Laboratory data

[lab-measured] Cs2CO3 (P21/c): density = 4.24 g/cm³
[lab-measured] CaSi2 (R-3m, hexagonal): density = 2.456 g/cm³
[lab-measured] BaGeS3 (orthorhombic): density = 3.8 g/cm³
[lab-measured] BeF2 (amorphous): density = 1.99 g/cm³
[lab-measured] NH4I (Fm-3m, 298 K): density = 2.563 g/cm³
[lab-measured] H2MoO4(H2O) (monoclinic, 288 K): density = 3.124 g/cm³
[lab-measured] BaS (cubic, 298 K): density = 4.376 g/cm³
[lab-measured] MgCr2O4 (magnesiochromite): density = 4.414 g/cm³
[lab-measured] KCl0.422Br0.578 (298 K): density = 2.453 g/cm³
[lab-measured] YbF3: density = 8.168 g/cm³
[lab-measured] NbC (face-centred cubic, theoretical density): density = 7.85 g/cm³
[lab-measured] CaAl2(CO3)2(OH)4(H2O)6 (para-alumohydrocalcite, measured specific gravity): density = 2 g/cm³